composition, source, density [g/cm³]
"Zr(SO4)2(H2O)4 (Fddd, zircosulfate, orthorhombic, natural mineral)", measured, 2.85
Cu2Al7(OH)13(AsO4)4(H2O)11.5 (ceruleite), measured, 2.7
SrI2(H2O)6 (P-31m), measured, 2.67
ZnSeO4(H2O)5 (298 K), measured, 2.59
"Po (Pm-3m, simple cubic, 293 K)", measured, 9.32
"CoGe1.5Se1.5 (skutterudite-type, 298 K)", measured, 6.65
Bi (native mineral), measured, 9.8
"AlFe24(OH)12O6(PO4)17(H2O)75 (P63/m, cacoxenite)", measured, 2.26
LiAlSi2O6 (beta spodumene), measured, 2.4
Ca1.04Al2.07Si0.93O6 (clinopyroxene), measured, 3.431
Cr3C2 (theoretical full density), measured, 6.68
Cu1.8S (theoretical full density), measured, 5.6
"ErLiF4 (I41/a, scheelite)", measured, 5.86
(NH4)3TlCl6(H2O)2 (288 to 298 K), measured, 2.39
U2MnN3 (Immm), measured, 12.587
"UAs (Fm-3m, NaCl type)", measured, 10.77
"C (Fd-3m, diamond)", measured, 3.521
"PuB2 (hexagonal, theoretical density from lattice)", measured, 12.67
P (molecular P4 form), measured, 1.82
"BaSi2 (P-3m1, high-pressure form, EuGe2 type)", measured, 4.26
"TiO2 (Pbca, brookite, natural mineral, specific gravity)", measured, 4.1
"BeAl2O4 (Pnma, chrysoberyl)", measured, 3.75
Bi (rounded to integer), measured, 10
"CrSBr (Pmmn, X-ray density, 294 K)", measured, 4.099
"VOSO4(H2O)5 (P21/c, minasragrite)", measured, 2.03
ZrN (fcc), measured, 7.29
Li2O2, measured, 2.26
"OsO2 (brown crystals, 294.6 K)", measured, 11.37
C (graphite), measured, 2.1
"TiC (Fm-3m, NaCl type)", measured, 4.94
"Li10GeP2S12 (tetragonal, calculated from X-ray cell, 298 K)", measured, 2.035
"Be (technically pure, 298 K)", measured, 1.87